Experimental results

compound, source, extinction coefficient
"H2O (ice, microwave, centimetre wavelengths, 253 K)", lab-measured, 0.00055
"As2Se3 (at 100000 nm, along c)", lab-measured, 0.81
"Zn (at 361 nm, 298 K)", lab-measured, 2.61
"Ge2Sb2Te5 (amorphous, film, at 650 nm)", lab-measured, 2.3
Pt (at 630 nm), lab-measured, 4.48
PbTe (at 4133 nm), lab-measured, 0.0355
Pt (at 775 nm), lab-measured, 4.86
Sr (at 633 nm), lab-measured, 3.22
"InP (at 590.4 nm, 245 K)", lab-measured, 0.43685
Pt (at 10000 nm), lab-measured, 36.8
"Au (film, at 700 nm)", lab-measured, 3.8
"VO2 (film, at 1000 nm, metallic state, at transition, 341 K)", lab-measured, 1.72